Reported measurements

compound	unit cell (experimental)
RhAs (cherepanovite)	a = 5.7 Å, b = 3.59 Å, c = 6 Å
HfB (Fm-3m, NaCl type)	a = 4.62 Å